- Zn4Si2O7(OH)2(H2O) (hemimorphite, near a-b plane; along = direction cosines, along [-0.951,-0.306,0.034], 298 K): longitudinal speed of sound (experimental) 5310 m/s
- Co (polycrystal, hcp): longitudinal speed of sound (experimental) 5800 m/s
- NaCN (Fm-3m, cubic, NaCl type (NaCN I), along [110], 293 K): longitudinal speed of sound (experimental) 3560 m/s
- Y (P63/mmc, hcp): longitudinal speed of sound (experimental) 4300 m/s
- Gd10(SiO4)6O3 (P63/m, oxyapatite): longitudinal speed of sound (experimental) 5660 m/s
- Al (approximate representative value): longitudinal speed of sound (experimental) 6300 m/s
- Ni (298 K): longitudinal speed of sound (experimental) 6040 m/s
- Zn4Si2O7(OH)2(H2O) (hemimorphite, near a-b plane; along = direction cosines, along [-0.228,-0.973,0.041], 298 K): longitudinal speed of sound (experimental) 6470 m/s